Values from experiment

As measured, LiNbO3 (298 K) is found to have a piezoelectric coefficient e22 of 2.4 C/m².